Experimental results

In the laboratory, SiC (6H, deep boron (D centre), possibly complex with carbon vacancy, for B) shows a defect level above the valence band of 0.58 eV.

In the laboratory, Ge (Fd-3m, diamond, shallow acceptor, for Tl) shows a defect level above the valence band of 0.013 eV.

In the laboratory, Si (0/+, interstitial Ni, for Ni-B pair) shows a defect level above the valence band of 0.14 eV.

According to lab measurements, SiC (6H, deep aluminium (L centre), possibly complex with carbon vacancy, for Al) has a defect level above the valence band of 0.24 eV.

According to lab measurements, GaAs (F-43m, zincblende, acceptor, for Mg) has a defect level above the valence band of 0.028 eV.

In the laboratory, SiC (3C, acceptor, for Al, 300 K) shows a defect level above the valence band of 0.26 eV.

According to lab measurements, Si ((111) face, interface defect, donor transition (+/0), peak of interface-state distribution, for Pb center (trivalent Si dangling bond at Si-SiO2 interface)) has a defect level above the valence band of 0.3 eV.

In the laboratory, Hg0.61Cd0.39Te (Cu-related trap in Cu-doped sample, for Cu) shows a defect level above the valence band of 0.07 eV.

According to lab measurements, Si (for Se) has a defect level above the valence band of 0.62 eV.

According to lab measurements, TiO2 (rutile, V3+ impurity level, for V) has a defect level above the valence band of 2.3 eV.

According to lab measurements, SiC (acceptor, approximate, for B) has a defect level above the valence band of 0.3 eV.

In the laboratory, Si (acceptor, for Tl) shows a defect level above the valence band of 0.246 eV.

In the laboratory, GaAs (acceptor, Ga site, approximate value, for Mn) shows a defect level above the valence band of 0.1 eV.

In the laboratory, GaAs (deep acceptor (hole trap HL3), thermal emission energy, for Fe) shows a defect level above the valence band of 0.59 eV.

According to lab measurements, Ge (acceptor, for Ge vacancy) has a defect level above the valence band of 0.2 eV.

In the laboratory, InP (donor, isolated substitutional, for V, 4 K) shows a defect level above the valence band of 0.21 eV.